Values from experiment

composition & method & density [g/cm³] \\
\hline
Al20Li20Mg10Sc20Ti30 (mechanically alloyed, pressed powder) & experiment & 2.67 \\
AgGaSnSe4 (tetragonal, calculated from X-ray cell) & experiment & 5.419 \\
ZnSiAs2 (chalcopyrite) & experiment & 4.715 \\
BaTi3O7 (given as specific gravity) & experiment & 4.7 \\
Fe3Al (DO3, listed for Cr-containing Fe3Al (about 5% Cr, minor Mo, Nb, Zr, B)) & experiment & 6.72 \\
BaCO3 (Pnma, witherite) & experiment & 4.2 \\
Cd (273 K) & experiment & 8.67 \\
Cs2UO4 (ceramic, theoretical density from X-ray lattice parameters, spark plasma sintered sample, 298 K) & experiment & 6.59 \\
K2Ca(CO3)2 (buetschliite) & experiment & 2.61 \\
PdS (tetragonal, 298.15 K) & experiment & 6.6 \\
PbSe (Fm-3m, rock-salt, 300 K) & experiment & 8.3 \\
SiO2 (P3221, α-quartz, calculated from cell) & experiment & 2.648 \\
SiC (ceramic, hot-pressed, 99.9% dense) & experiment & 3.2 \\
Ca5(AsO4)3OH (johnbaumite, calculated from unit cell) & experiment & 3.73 \\
HoB6 (cubic) & experiment & 5.56 \\
Eu5In2Sb6 (orthorhombic) & experiment & 6.77 \\